{"formula": "NiBe (Pm-3m, CsCl type)", "source": "lab-measured", "unit cell": "a = 2.621 Å"}
{"formula": "DyVO3 (orthorhombic)", "source": "lab-measured", "unit cell": "a = 5.299 Å, b = 5.594 Å, c = 7.593 Å"}
{"formula": "PtSn4 (D1_c)", "source": "lab-measured", "unit cell": "a = 6.382 Å, b = 6.419 Å, c = 11.367 Å"}
{"formula": "SrThF6 (P63/mmc, LaF3 type (tysonite))", "source": "lab-measured", "unit cell": "a = 4.133 Å, c = 7.342 Å"}
{"formula": "GaF3(H2O)3 (R-3m)", "source": "lab-measured", "unit cell": "a = 9.366 Å, c = 4.73 Å"}
{"formula": "SrTiO3 (film, in-plane, 62 A strained epitaxial film on Si(001), un-annealed, along a, 298 K)", "source": "lab-measured", "unit cell": "a = 3.936 Å"}
{"formula": "AlNi (Pm-3m, CsCl type, 298 K)", "source": "lab-measured", "unit cell": "a = 2.88 Å"}
{"formula": "PuNbO4 (monoclinic)", "source": "lab-measured", "unit cell": "a = 5.46 Å, b = 11.27 Å, c = 5.17 Å"}
{"formula": "KF (Fm-3m, NaCl structure, 298 K)", "source": "lab-measured", "unit cell": "a = 5.347 Å"}
{"formula": "Ba0.9Sr0.1MnO3 (powder, 2H hexagonal perovskite, nominal composition, minor Ba3Mn2O8 and MnO2 present, 298 K)", "source": "lab-measured", "unit cell": "a = 5.6 Å, c = 4.9 Å"}
{"formula": "Ba3Cu1.2Zn0.4Mn0.4Fe24O41 (P63/mmc, ceramic, Z-type hexaferrite, 298 K)", "source": "lab-measured", "unit cell": "a = 5.89 Å, c = 52.27 Å"}
{"formula": "LiAl (δ, cubic)", "source": "lab-measured", "unit cell": "a = 6.37 Å"}